Measurements on PbSe (Fm-3m, NaCl type) yield a linear thermal expansion coefficient of 20 10⁻⁶/K.

By experiment, one obtains for BeO (ceramic, typical value) a linear thermal expansion coefficient of 10 10⁻⁶/K.

By experiment, one obtains for SiO2 (α-quartz, along c, 283 K) a linear thermal expansion coefficient of 7.5 10⁻⁶/K.

By experiment, one obtains for AgBiTe2 (room-temperature phase, below 120 C) a linear thermal expansion coefficient of 25 10⁻⁶/K.

Measurements on AlN (ceramic, commercial sintered grade, 298 to 773 K) yield a linear thermal expansion coefficient of 5.2 10⁻⁶/K.

Measurements on Cr (bcc, 293 K) yield a linear thermal expansion coefficient of 6.2 10⁻⁶/K.

By experiment, one obtains for Si (Fd-3m, diamond, 298 K) a linear thermal expansion coefficient of 2.5 10⁻⁶/K.

By experiment, one obtains for Zr2Be17 (mean, 80-2700 F, 300 to 1755 K) a linear thermal expansion coefficient of 15 10⁻⁶/K.

Measurements on B2O3 (amorphous, mean coefficient) yield a linear thermal expansion coefficient of 15 10⁻⁶/K.

By experiment, one obtains for Ni (commercial-purity nickel, 293 to 373 K) a linear thermal expansion coefficient of 13 10⁻⁶/K.

By experiment, one obtains for Al2O3 (artificial alumina, 99.98% pure) a linear thermal expansion coefficient of 6.6 10⁻⁶/K.

By experiment, one obtains for AlN (polycrystal, hexagonal, 75 K) a linear thermal expansion coefficient of 0.3 10⁻⁶/K.